Reported measurements

K2Ca(CO3)2 (fairchieldite) | experimental | density 2.46 g/cm³